{"formula": "Na2S (Fm-3m, antifluorite)", "source": "measured", "unit cell": "a = 6.53 Å"}
{"formula": "SrZr0.95Er0.01Yb0.04O2.975 (ceramic, orthorhombic perovskite)", "source": "measured", "unit cell": "a = 5.82 Å, b = 8.21 Å, c = 5.8 Å"}
{"formula": "NaAlSi2O6(H2O)3 (P63/mmc, gmelinite)", "source": "measured", "unit cell": "a = 13.8 Å, c = 10 Å"}
{"formula": "Gd2Co3 (cubic)", "source": "measured", "unit cell": "a = 7.98 Å"}
{"formula": "Pt2Si (tetragonal)", "source": "measured", "unit cell": "a = 3.93 Å, c = 5.91 Å"}
{"formula": "ZnTe (F-43m, zinc blende)", "source": "measured", "unit cell": "a = 6.07 Å"}
{"formula": "Cr3C2 (D5_10)", "source": "measured", "unit cell": "a = 11.46 Å, b = 5.52 Å, c = 2.82 Å"}
{"formula": "FeAl2O4 (Fd-3m, hercynite (spinel))", "source": "measured", "unit cell": "a = 8.13 Å"}
{"formula": "SmNi2B2C (I4/mmm, 298 K)", "source": "measured", "unit cell": "c = 10.24 Å"}
{"formula": "Tb2O3 (Ia-3, C-type (cubic Mn2O3 type))", "source": "measured", "unit cell": "a = 10.69 Å"}
{"formula": "MoSe2", "source": "measured", "unit cell": "a = 3.3 Å"}
{"formula": "Mo2C (β, hexagonal L'3)", "source": "measured", "unit cell": "a = 3 Å, c = 4.73 Å"}